Reported measurements

By experiment, one obtains for H2PtCl6 (4d5/2, referenced to C 1s = 284.6 eV, for Pt) a core-level binding energy of 317.5 eV. Measurements on Si ((111) face, 2p3/2, relative to Fermi level, from doublet fit, for Si) yield a core-level binding energy of 99.7 eV. By experiment, one obtains for TaF5 (4d5/2, for Ta) a core-level binding energy of 231.8 eV. By experiment, one obtains for La1.8Sr0.2CuO4 (2p3/2 main (well-screened) peak, approximate, for Cu, 300 K) a core-level binding energy of 933 eV.